formula	Néel temperature (experimental) [K]
TmFe2O4	200
KFeS2 (three-dimensional ordering of chain compound)	250
CePt3Si (P4mm, tetragonal, approximate)	2.2
Fe0.03Cr0.965V0.005	162
NdRh4B4 (upper of two antiferromagnetic transitions)	1.2
(NH4)2MnF5 (Pnma)	7.5
NpOSe	11
TbAlGa (P6/mmm, AlB2 type, upper of two listed transitions)	47
UN (Fm-3m, rock-salt)	49.5
CeAu2Si2	10
Tm2Fe3Si5 (powder)	1.1
Sr2MgOsO6 (double perovskite, approximate)	110
Ba2IrO4 (layered perovskite, approximate, high-pressure phase)	240
FeTe (approximate, first-order with monoclinic distortion)	70
Sr2FeWO6 (double perovskite)	39
Cr0.99Mn0.01	451
ErFeO3 (orthorhombic, rare-earth sublattice ordering only, hydrothermal sample)	3.7
DyMo6S8 (Chevrel phase, coexists with superconductivity)	0.4
ZnCr2O4 (spinel)	12.5
Cr0.95Fe0.05TiNdO5 (Pbam)	17.5
PuCl3 (P63/m, LaCl3 type)	4.5
CsCuCl3	10.65
NdCr3(BO3)4	8
Ho	132
HoCu4Al (P6/mmm, CaCu5 type)	8.5
LaCrO3 (Cr sublattice ordering)	282
CaMn2O4	225
Tb (helical antiferromagnetic to paramagnetic transition)	228
RbMnF3	82.5
Fe2(SO4)3 (monoclinic)	28.7
CeCu2Si2 (tetragonal)	0.7
CeCu2Si2 (spin-density wave, stoichiometric, approximate)	0.7